As measured, Ru (P63/mmc, hcp) is found to have a unit cell of a = 2.686 Å, c = 4.272 Å.
As measured, Pr(OH)3 (P63/m, Y(OH)3 type) is found to have a unit cell of a = 6.48 Å, c = 3.77 Å.
Pr (P63/mmc, hcp, 293 K) was studied experimentally, and its unit cell equals a = 3.66 Å.
TlBa2Ca2Cu3O9 (Tl-1223) was studied experimentally, and its unit cell equals a = 3.855 Å.